Experimental results

composition	band gap (measured) [eV]
Sr2SnS3F2 (orthorhombic)	3.1
TaS3 (orthorhombic, Peierls gap 2Δ of the charge-density-wave state)	0.1
CdSiAs2 (direct, A transition, electroreflectance, 300 K)	1.6
K2Hg3Ge2S8 (orthorhombic)	2.6
C (Fd-3m, diamond, bulk)	5.5
Te (direct, 300 K)	0.3
InAs (F-43m, sphalerite, at Γ)	0.4
GaN (F-43m, film, zincblende, grown on Si)	3.2
B4C (icosahedral)	2.0
InSb (F-43m, zincblende, direct, 0 K)	0.2
As2Se3 (crystalline)	2.1
Sb2S3 (indirect, optical absorption)	1.5
Rb4Ag4Sn2(P2Se6)3 (monoclinic)	2.1
InSb (thermal band gap, 300 K)	0.2
Si (298 K)	1.1
WO3	2.8